composition	thermal conductivity (lab-measured) [W/(m K)]
BeO (ceramic, hcp, 99.8% pure, 293 K)	210